{"formula": "H2SO5", "source": "measured", "melting point [°C]": 45}
{"formula": "As2P2S7 (incongruent (peritectic), approximate)", "source": "measured", "melting point [°C]": 400}
{"formula": "ErB66", "source": "measured", "melting point [°C]": 2150}
{"formula": "NaAlSi2O6", "source": "measured", "melting point [°C]": 1060}
{"formula": "ZrB2", "source": "measured", "melting point [°C]": 3240}
{"formula": "TaC (fcc)", "source": "measured", "melting point [°C]": 3780}
{"formula": "SrNbCl7 (incongruent)", "source": "measured", "melting point [°C]": 208}
{"formula": "ZnI2 (approximate)", "source": "measured", "melting point [°C]": 446}
{"formula": "Be(NO3)2(H2O)4", "source": "measured", "melting point [°C]": 60}
{"formula": "Pb2P2S6 (monoclinic)", "source": "measured", "melting point [°C]": 970}
{"formula": "LaAlO3 (trigonal perovskite)", "source": "measured", "melting point [°C]": 2100}
{"formula": "LiYF4 (I41/a, scheelite)", "source": "measured", "melting point [°C]": 850}
{"formula": "MoCl4", "source": "measured", "melting point [°C]": 317}
{"formula": "LaC2 (ε, congruent)", "source": "measured", "melting point [°C]": 2360}
{"formula": "FeCr2O4 (chromite, approximate)", "source": "measured", "melting point [°C]": 2180}
{"formula": "Sb2Te3", "source": "measured", "melting point [°C]": 622}
{"formula": "BaF2 (Fm-3m, fluorite)", "source": "measured", "melting point [°C]": 1350}
{"formula": "Y3Al5O12 (Ia-3d, garnet, Nd-doped)", "source": "measured", "melting point [°C]": 1960}
{"formula": "PbF2 (Fm-3m, β, fluorite)", "source": "measured", "melting point [°C]": 830}
{"formula": "Sb", "source": "measured", "melting point [°C]": 630}
{"formula": "Fe (δ, bcc)", "source": "measured", "melting point [°C]": 1540}
{"formula": "Pt0.778Cu0.222 (solidus)", "source": "measured", "melting point [°C]": 1700}
{"formula": "Sr2AlTaO6 (ceramic, double-cell cubic perovskite, congruent)", "source": "measured", "melting point [°C]": 1900}
{"formula": "SO3 (γ, metastable form)", "source": "measured", "melting point [°C]": 17}
{"formula": "NH4NbCl6", "source": "measured", "melting point [°C]": 295}
{"formula": "Rh0.809Ni0.191", "source": "measured", "melting point [°C]": 1740}
{"formula": "SnAs", "source": "measured", "melting point [°C]": 610}
{"formula": "Hg2NCl(NH4Cl)3", "source": "measured", "melting point [°C]": 300}
{"formula": "Sr (β, bcc)", "source": "measured", "melting point [°C]": 769}
{"formula": "ZnP2", "source": "measured", "melting point [°C]": 980}
{"formula": "Sr2TiO4", "source": "measured", "melting point [°C]": 1860}
{"formula": "Zr (β, bcc)", "source": "measured", "melting point [°C]": 1850}